Reported measurements

## InN (film, wurtzite, InN grown on AlN, strained, with AlN)
Measured results
size of the valence band offset: 1.7 eV

## InP ((110) face, amorphous Si overlayer, with Si)
Measured results
size of the valence band offset: 0.57 eV